Measured properties

## Mg0.9Fe0.1SiO3 (garnet, eightfold Fe2+; quenched from 18 GPa, 1800 C, for Fe, 298 K)
Experimental results
quadrupole splitting: 3.6 mm/s

## SnO2 (powder, minority phase in β-SnWO4 powder, for Sn, 298 K)
Experimental results
quadrupole splitting: 0.49 mm/s

## Nd1.1Fe4B4 (minority phase in multiphase Nd9Fe72.5B18.5 sample, for Fe, 298 K)
Experimental results
quadrupole splitting: 0.559 mm/s

## BaFeSi4O10 (gillespite, square-planar Fe2+, for Fe, 298 K)
Experimental results
quadrupole splitting: 0.51 mm/s

## Fe3Fe2Si3O12 (Ia-3d, garnet, octahedral Fe3+; quenched from 9.7 GPa, 1100 C, for Fe, 298 K)
Experimental results
quadrupole splitting: 0.24 mm/s

## Fe3(PO4)2(OH)2 (barbosalite, Fe3+, 17% area, natural sample 2, for Fe, 298 K)
Experimental results
quadrupole splitting: 1.53 mm/s

## CaLaBaCu2.88Fe0.12O7 (P4/mmm, doublet F/C, Fe at Cu(2) site, for Fe, 298 K)
Experimental results
quadrupole splitting: 0.55 mm/s

## FeSi (ε (cubic), for Fe, 298 K)
Experimental results
quadrupole splitting: 0.48 mm/s

## Fe2F5(H2O)2 (Fe3+ site, for Fe, 295 K)
Experimental results
quadrupole splitting: 0.59 mm/s

## Mg0.9Fe0.1SiO3 (garnet, Fe2+ at eight-coordinated site, for Fe, 298 K)
Experimental results
quadrupole splitting: 3.6 mm/s

## FeF2 (for Fe, 298 K)
Experimental results
quadrupole splitting: 2.79 mm/s

## Ca0.6Fe1.4Si2O6 (pyroxene, Fe2+ at M1, 1Fe2Ca neighbours, synthetic, for Fe, 298 K)
Experimental results
quadrupole splitting: 2.431 mm/s

## NdNiSn (orthorhombic, Sn on the Sn site, for Sn, 298 K)
Experimental results
quadrupole splitting: 0.59 mm/s

## Fe0.9O (Fe2+, for Fe)
Experimental results
quadrupole splitting: 0.3 mm/s

## FeS2 (Pa-3, powder, pyrite, ball-milled mixture with Fe, for Fe)
Experimental results
quadrupole splitting: 0.63 mm/s

## Fe3O4 (magnetite, low-temperature (below Verwey transition), octahedral Fe3+(I) site, for Fe, 78 K)
Experimental results
quadrupole splitting: 0.5 mm/s

## SrSn2O(OH)4 (for Sn)
Experimental results
quadrupole splitting: 1.85 mm/s

## Fe11N (austenite, Fe site with one nearest N atom, for Fe)
Experimental results
quadrupole splitting: 0.39 mm/s

## FeS2 (Pa-3, pyrite, for Fe, 300 K)
Experimental results
quadrupole splitting: 0.614 mm/s

## ErFeO3 (Pnma, powder, orthorhombic perovskite, magnetically ordered state, from sextet, for Fe, 77 K)
Experimental results
quadrupole splitting: 0.011 mm/s

## RbFeF3 (below 39 K, weakly ferromagnetic state, for Fe)
Experimental results
quadrupole splitting: 2.7 mm/s

## KAl0.95Fe0.05Si3O8 (orthoclase, tetrahedral Fe3+, for Fe, 298 K)
Experimental results
quadrupole splitting: 0.68 mm/s

## Sn3F8 (Sn(II) site, for Sn)
Experimental results
quadrupole splitting: 1.265 mm/s

## KAu(CN)4 (for Au)
Experimental results
quadrupole splitting: 6.9 mm/s